Measured properties

compound	hyperfine field (lab-measured) [T]
BaFe12O19 (ceramic, M-type hexaferrite, 2b site, for Fe)	40.65
Co60Fe35Ni5 (powder, bcc, mean of field distribution, as mechanically alloyed, for Fe)	33.5
Fe2TiO4 (A site, for Fe, 16 K)	40
Ni (dilute substitutional 119Sn impurity from implanted 119Sb, no Lorentz field correction, for Sn, 4.2 K)	2.06
TmS (low temperature, average of a distribution, for Tm)	291
Fe2.5Cr0.5Al0.5Si0.5 (Fe with 7 Fe nearest neighbours (disorder component), for Fe, 298 K)	21.62
Fe16N2 (α'', site 0 (no N near neighbours), in aged Fe-N martensite, for Fe)	39.9
FeOOH (δ (feroxyhyte), second of two resolved sextets, for Fe, 80 K)	50.5
ZnFeF5(H2O)2 (powder, inverse weberite, Fe3+ site, for Fe, 1.5 K)	46.3
Fe (film, bulk-like layers, 21-layer Fe(110) film on W(110), prepared at 300 K, for Fe)	32.9
FePd (P4/mmm, L1_0, ordered, for Fe, 4.2 K)	28.1
Tb3Fe5O12 (garnet, tetrahedral d site, for Fe, 295 K)	40.2
Fe3(PO4)O3 (Fe(III)a site, 33.3% area, for Fe, 60 K)	42.71
Fe (α, α-Fe subspectrum in partly nitrided iron on expanded graphite, nitrided at 300 °C, for Fe)	33.15
BaCr3Fe9O19 (P63/mmc, magnetoplumbite, 4f1 site, for Fe, 298 K)	45.9
Fe4N (γ', corner Fe site, for Fe)	34.5
AgFeS2 (I-42d, powder, chalcopyrite, for Fe, 298 K)	37.2
La2Fe14B (average over Fe sites, for Fe, 4.2 K)	33.6
Fe1.11Te (average, for Fe)	11
Nd5Fe2B6 (Fe 6c site, for Fe, 5 K)	2.4
Fe2O3 (maghemite (γ), for Fe, 297 K)	49.9
Fe (powder, elemental Fe in ball-milled Cu2S + Fe mixture, for Fe)	32.9
Fe2O3 (R-3c, polycrystal, hematite, at dilute 181Ta impurity on Fe site, for Ta, 900 K)	3.7
Fe2.75Cr0.25Al0.5Si0.5 (Fe with 2 Fe nearest neighbours, for Fe, 298 K)	8.31
Cu0.5Co0.5Fe1.97Sm0.03O4 (Fd-3m, powder, spinel, B site, for Fe, 298 K)	49.57
Au0.9Mn0.1 (solid solution, Au site with no Mn nearest neighbour, for Au)	16.5
Fe2O3 (R-3c, powder, hematite, natural hematite in red ochre, main component (85% area), for Fe, 298 K)	50.8
Fe (powder, bcc, unalloyed iron in Fe-W-C powder mixture milled 1 h, for Fe)	32.92
BaFe10Mn2O19 (powder, hexaferrite, 12k site, component 2, for Fe, 300 K)	38.9
Fe3O4 (powder, magnetite, A site; magnetite crystallised in quenched CaO-SiO2-iron oxide slag, 4 cm depth, for Fe, 298 K)	48.9
Mn0.9Fe0.1Te2 (Pa-3, powder, pyrite, for Fe, 85 K)	2.76
Y3Al0.4Cr0.4Fe4.2O12 (Ia-3d, powder, garnet, tetrahedral (d) site, for Fe, 298 K)	35.8